Experimental results

composition	diffusion coefficient (experimental) [cm²/s]
WO3 (film, chemical diffusion coefficient, evaporated film, for Li)	1.3e-11
Cu2S (for Se, 967 K)	4.9e-09
CoO (oxygen pressure 0.21 atm, for Co, 1273 K)	2.51e-09
Cu2O (oxygen pressure 1.1e-6 atm, for O, 1177 K)	1.26e-12
Pb (fcc, below 1 at% In, for In, 573 K)	1.1e-09
Na0.04Ca0.96Mg0.96Fe0.05Al0.06Si1.96O6 (diopside, Al interdiffusion, oxygen pressure 1e-14, for Al, along c, 1453 K)	3.2e-17
NiO (for S, 1273 K)	4.7e-13
Ge (self-diffusion, at the melting point, for Ge, 1210 K)	3e-12
Cu2O (for Cu, 1173 K)	7.7e-09
GaAs (Zn concentration 5e19 cm-3, at As dissociation pressure, for Zn, 973 K)	4.1e-10
Au0.83Pd0.17 (partial (intrinsic) coefficient in chemical gradient, for Pd, 898 K)	8.96e-13
Pu (ε, self-diffusion, for Pu, 773 K)	1.2e-07
GdBaCo2O5 (double perovskite, tracer diffusivity D*, for O, 848 K)	4.8e-10
Al2O3 (for Na, 1841 K)	2.29e-11
Fe (α, for H, 573 K)	0.00017
Fe (Im-3m, alpha, chemical diffusion, 0-6 at% Si, for Si, 1708 K)	1.1e-07